{"formula": "Cu (1100 K)", "source": "lab-measured", "thermal conductivity [W/(cm K)]": 3.5}
{"formula": "Sb", "source": "lab-measured", "thermal conductivity [W/(cm K)]": 0.2}
{"formula": "U (α, 298 K)", "source": "lab-measured", "thermal conductivity [W/(cm K)]": 0.23}
{"formula": "NaF (undeformed, dislocation density 3e5 cm-2, 80.5 K)", "source": "lab-measured", "thermal conductivity [W/(cm K)]": 1.5}